Laboratory data

| compound | formation enthalpy [kJ/mol], experimental |
|---|---|
| K2Zn(CN)4 (298 K) | -100 |
| CoSb3 (Im-3, skutterudite) | -67 |